Values from experiment

[experimental] AlSb (donor, thermal activation energy, for Se): defect level below the conduction band = 160 meV
[experimental] Ge (donor, ground state 1S (lowest valley-orbit level), for P): defect level below the conduction band = 13 meV
[experimental] GaN (donor, from zero-field 1s-2p transition energy taken as 3/4 of binding energy, for Si): defect level below the conduction band = 29 meV
[experimental] Si (donor, ground state 1s(A1), for As): defect level below the conduction band = 54 meV
[experimental] SiC (P63mc, 6H, donor, cubic sites, for N): defect level below the conduction band = 140 meV
[experimental] Si (donor, ionisation energy, for P): defect level below the conduction band = 45 meV
[experimental] Si (double donor, singly ionized state (+/2+), ground state, for oxygen thermal donor TDD3): defect level below the conduction band = 144 meV
[experimental] SiC (4H, shallow donor, for N): defect level below the conduction band = 52 meV